Experimental results

- Ag (fcc, value for 0 K, 0 K): mean surface energy (measured) 1.34 J/m²
- Al2O3 (powder, γ, difference between bare and water-covered surface, close to bare surface value): mean surface energy (measured) 1.67 J/m²